Reported measurements

In the laboratory, W (average over faces) shows a work function of 4.58 eV. According to lab measurements, C (graphite, highly oriented pyrolytic graphite, saturated calomel electrode reference) has a work function of 4.465 eV. According to lab measurements, CrSi2 (approximate mid-value of reported values) has a work function of 3.9 eV. According to lab measurements, C (monolayer, graphene, undoped) has a work function of 4.5 eV.